Laboratory data

Ba6CuMn4O15 (R32) by measurement -> unit cell a = 10.021 Å, c = 12.824 Å
Sr(Ca0.33Nb0.67)O3 (hexagonal ordered Ba(Sr0.33Ta0.67)O3 type perovskite) by measurement -> unit cell a = 5.76 Å, c = 7.16 Å
Sb2O4 (powder, α) by measurement -> unit cell a = 5.441 Å, b = 4.8 Å, c = 11.766 Å
MnFe2O4 (Fd-3m, partly inverse spinel, inversion parameter 0.10) by measurement -> unit cell a = 8.507 Å
NdN (Fm-3m, NaCl type) by measurement -> unit cell a = 5.131 Å
Cs12O3 (173 K) by measurement -> unit cell a = 16.823 Å, b = 20.525 Å, c = 12.372 Å
MnGe (P213, powder, B20 (FeSi type)) by measurement -> unit cell a = 4.795 Å
Mn(NH3)6(SO3F)2 (Fm-3m, K2PtCl6 type (J1_1)) by measurement -> unit cell a = 11.61 Å